Laboratory data

As measured, SiC (P63mc, 6H, acceptor, V1/V2 centre, for V) is found to have a defect level below the conduction band of 0.65 eV.
GaP (isoelectronic trap, nearest-neighbour pair, for Cd-O pair) was studied experimentally, and its defect level below the conduction band equals 0.4 eV.